When Ta2O5 is measured, the formation enthalpy is -2020 kJ/mol. Researchers measured MnCl2 (hexagonal) and found that its formation enthalpy is -481.3 kJ/mol. When GeSe2 (298 K) is measured, the formation enthalpy is -90 kJ/mol. When Fe2O3 (hematite, 298 K) is measured, the formation enthalpy is -826.2 kJ/mol.